Q: What melting point has been measured for Ga6Pr (incongruent)?
A: 465 °C.

Q: What melting point has been measured for Co(ClO3)2(H2O)6 (cubic)?
A: 50 °C.

Task: give the experimental result for Be (polycrystal, hot pressed).
Answer: melting point 1283 °C

Task: give the experimental result for Na3InI6 (incongruent).
Answer: melting point 193 °C